In2O3 (film, 4e+19 carriers per cm³, oxygen-deficient InxOy, undoped, spray-deposited) | experimental | optical gap 3.5 eV
C (amorphous, film, hydrogen-free, ion-beam deposited at 200 eV, ellipsometry, 298 K) | experimental | optical gap 2.3 eV
YNbO4 (luminescence excitation spectrum) | experimental | optical gap 4.4 eV
HgS (absorption, 300 K) | experimental | optical gap 2.03 eV
Si0.52Ge0.48 (amorphous, film, hydrogenated (a-Si1-xGex:H)) | experimental | optical gap 1.34 eV
ZnO (P63mc, powder, wurtzite, hydrothermal powder, 32.8 nm crystallites, oxygen vacancies present, diffuse reflectance Tauc plot) | experimental | optical gap 3.22 eV
Bi2O3 (P21/c, film, α, UV-Vis absorption) | experimental | optical gap 2.78 eV
V2O3 (monoclinic, low-temperature insulating phase) | experimental | optical gap 0.66 eV
SiC (cubic, exciton band gap, indirect, low temperature, optical absorption edge) | experimental | optical gap 2.39 eV
CdS (film, direct, spray-deposited (ESAVD) film, UV-visible spectrophotometry) | experimental | optical gap 2.43 eV
GaN (film, transmission edge, undoped control sample, optical transmission, 300 K) | experimental | optical gap 3.4 eV
ZnO (film, 3% Al doped, transmittance fit) | experimental | optical gap 3.18 eV